Values from experiment

- SiC (ceramic, dense): Young's modulus (experimental) 467 GPa
- SiC (dense): Young's modulus (experimental) 465 GPa